{"formula": "Pr (hexagonal, 293 K)", "source": "measured", "density [g/cm³]": 6.8}
{"formula": "Ca(OH)2 (hexagonal, approximate)", "source": "measured", "density [g/cm³]": 2.2}
{"formula": "As (given as specific gravity)", "source": "measured", "density [g/cm³]": 5.7}
{"formula": "Cd (294 K)", "source": "measured", "density [g/cm³]": 8.6}
{"formula": "Al2O3 (298 K)", "source": "measured", "density [g/cm³]": 4}
{"formula": "Dy (293 K)", "source": "measured", "density [g/cm³]": 8.5}
{"formula": "CaMgFAsO4 (tilasite)", "source": "measured", "density [g/cm³]": 3.7}
{"formula": "S (amorphous, 298 K)", "source": "measured", "density [g/cm³]": 1.9}
{"formula": "Ca2SiO4 (P21/c, larnite, β, 298 K)", "source": "measured", "density [g/cm³]": 3.3}
{"formula": "Pb5(VO4)3Cl (vanadinite, specific gravity, rounded)", "source": "measured", "density [g/cm³]": 7}
{"formula": "TiO2", "source": "measured", "density [g/cm³]": 4.1}
{"formula": "HoBa2Cu4O8 (Cmmm)", "source": "measured", "density [g/cm³]": 6.7}
{"formula": "ZnFe2O4 (spinel)", "source": "measured", "density [g/cm³]": 5.3}
{"formula": "LiBa5GaN3F5 (orthorhombic, calculated from X-ray cell)", "source": "measured", "density [g/cm³]": 5.5}
{"formula": "BaF2 (Fm-3m, fluorite, 298 K)", "source": "measured", "density [g/cm³]": 4.9}
{"formula": "Ca(IO3)2 (lautarite)", "source": "measured", "density [g/cm³]": 4.5}
{"formula": "MnSO3(H2O)3 (Pnma, gravegliaite, calculated from X-ray cell)", "source": "measured", "density [g/cm³]": 2.4}
{"formula": "Al(UO2)2(PO4)2(OH)(H2O)8 (threadgoldite, monoclinic, calculated from X-ray cell)", "source": "measured", "density [g/cm³]": 3.3}
{"formula": "Mg3(PO4)2(H2O)8 (bobierrite, calculated from X-ray cell)", "source": "measured", "density [g/cm³]": 2.2}
{"formula": "CaCO3 (calcite, mean value for mineral)", "source": "measured", "density [g/cm³]": 2.7}
{"formula": "B7.5C (ceramic, hot-pressed, 100% of theoretical density)", "source": "measured", "density [g/cm³]": 2.5}
{"formula": "Pt (Fm-3m, fcc, 1200 K)", "source": "measured", "density [g/cm³]": 21}
{"formula": "ZnCO3 (smithsonite)", "source": "measured", "density [g/cm³]": 4.4}
{"formula": "CdS (F-43m, hawleyite, calculated from X-ray cell)", "source": "measured", "density [g/cm³]": 4.9}
{"formula": "Ca2Al2SiO2(OH)10(H2O)2.25 (R-3m, strätlingite, calculated from X-ray cell)", "source": "measured", "density [g/cm³]": 2}
{"formula": "CdCe2Se4 (I-43d, Th3P4 type, calculated from lattice parameter)", "source": "measured", "density [g/cm³]": 6.6}
{"formula": "LiAlSi2O6 (spodumene, specific gravity, natural gem crystals)", "source": "measured", "density [g/cm³]": 3.2}
{"formula": "H2O (hexagonal ice, 273 K)", "source": "measured", "density [g/cm³]": 0.92}
{"formula": "MoS2 (molybdenite)", "source": "measured", "density [g/cm³]": 5.1}
{"formula": "Cu (ETP copper)", "source": "measured", "density [g/cm³]": 9}
{"formula": "SrTiO3 (cubic)", "source": "measured", "density [g/cm³]": 5.2}
{"formula": "ZnS (wurtzite)", "source": "measured", "density [g/cm³]": 4.1}